Values from experiment

HfO2 (film, at 1 MHz, 40 nm pulsed-laser-deposited film on n+-Si, from capacitance equivalent thickness, 298 K) was studied experimentally, and its static permittivity equals 14.